| formula | elastic constant C11 [GPa], measured |
|---|---|
| Si (adiabatic, 298 K) | 165.77 |
| Ca | 28 |
| Mo (293 K) | 460 |
| Ti0.7163Cr0.2837 (bcc, brine quenched) | 159.1 |
| Cd0.9Mn0.1Te (F-43m, zincblende) | 53 |
| Au | 192.5 |
| Be (hexagonal) | 298.2 |
| UPt3 (P63/mmc, hexagonal, 300 K) | 309.3 |
| RbBr (295 K) | 31.6 |
| KBr (cubic, 298 K) | 34.5 |
| CoSi2 (film, 660 Å film on Si(100), fitted, 298 K) | 200 |
| U (α, orthorhombic) | 215 |
| InSb (F-43m, zinc blende, 300 K) | 66.08 |
| Bi (295 K) | 63.7 |
| NaCl (295 K) | 49.4 |
| GaAs | 121.1 |